Some typical values of the gap are 2.5 eV for Ag₂ZnGeS₄ and 1.96 eV for Cs₂AgTlCl₆.